{"formula": "Al2O3 (ceramic, 99% alumina, density 3.89 g/cm3)", "source": "experimental", "Young's modulus [GPa]": 345}
{"formula": "Ru (P63/mmc, hcp, annealed, 298 K)", "source": "experimental", "Young's modulus [GPa]": 431}
{"formula": "La (P63/mmc, α-La type, 298 K)", "source": "experimental", "Young's modulus [GPa]": 36.6}
{"formula": "BN (ceramic, hexagonal, hot-pressed, anisotropic, parallel direction, 296 K)", "source": "experimental", "Young's modulus [GPa]": 85.91}
{"formula": "Al2O3 (ceramic, 99.5% alumina, 300 K)", "source": "experimental", "Young's modulus [GPa]": 370}
{"formula": "CrN (film, fcc, reactively sputtered film)", "source": "experimental", "Young's modulus [GPa]": 246.5}
{"formula": "Al2O3 (ceramic, 811 K)", "source": "experimental", "Young's modulus [GPa]": 324}
{"formula": "Sn", "source": "experimental", "Young's modulus [GPa]": 57.2}